Experimental results

Si (free-carrier (Drude) optical effective mass, approximate) by measurement -> electron mass 0.26 m_e
PbS (low temperature, transverse) by measurement -> electron mass 0.08 m_e
InAs (F-43m, zincblende, 4.2 K) by measurement -> electron mass 0.023 m_e
InSb (6.6e+17 carriers per cm³, n-type, mass at Fermi level, nonparabolic band; measured at either 77 or 296 K) by measurement -> electron mass 0.033 m_e
PbTe (Fm-3m, rock-salt, density-of-states, 300 K) by measurement -> electron mass 0.05 m_e
Ag2S (Im-3m, polycrystal, β, argentite) by measurement -> electron mass 0.23 m_e
ZnSe (polaron (cyclotron) mass, isotropic, 1.5 K) by measurement -> electron mass 0.14 m_e
Sn (semiconducting tin) by measurement -> electron mass 0.023 m_e
PbS (Fm-3m, NaCl type, density-of-states, single valley) by measurement -> electron mass 0.088 m_e
CdTe (F-43m, zincblende, 300 K) by measurement -> electron mass 0.1 m_e
PbTe (Fm-3m, 2e+17 carriers per cm³, NaCl type, at Fermi level, not band edge, transverse, 4.2 K) by measurement -> electron mass 0.022 m_e
InP (from low-temperature measurements) by measurement -> electron mass 0.077 m_e